Reported measurements

ZnSe (acceptor, LPE-grown, for N) | experimental | defect level above the valence band 85 meV
InP (acceptor, for Fe) | experimental | defect level above the valence band 650 meV
SiC (4H, acceptor, shallower of two levels, for Al) | experimental | defect level above the valence band 195 meV
GaP (acceptor, for Ge) | experimental | defect level above the valence band 257 meV
GaAs (acceptor, for C) | experimental | defect level above the valence band 27 meV
Ga0.28In0.72As0.61P0.39 (acceptor, from donor-acceptor transition, p = 3e17 cm-3, for Zn, 1.6 K) | experimental | defect level above the valence band 32 meV
ZnSe (deep level, dominant at high doping, approximate, for P) | experimental | defect level above the valence band 550 meV
Si (acceptor, for B) | experimental | defect level above the valence band 46 meV
SiC (F-43m, 3C, acceptor, for Al) | experimental | defect level above the valence band 270 meV
Ge (acceptor, 0/-, substitutional, for Al) | experimental | defect level above the valence band 11 meV
SiC (P63mc, 4H, acceptor, cubic site, for Al) | experimental | defect level above the valence band 191 meV
Si (acceptor, for In-C center (In-X)) | experimental | defect level above the valence band 111 meV
C (Fd-3m, diamond, acceptor, for B) | experimental | defect level above the valence band 369 meV
SiC (6H, acceptor, Si site, for Al) | experimental | defect level above the valence band 200 meV
SiC (P63mc, 6H, acceptor, h site, tentative assignment, for Al, 150 to 320 K) | experimental | defect level above the valence band 225 meV
InP (shallow acceptor, for Be) | experimental | defect level above the valence band 41 meV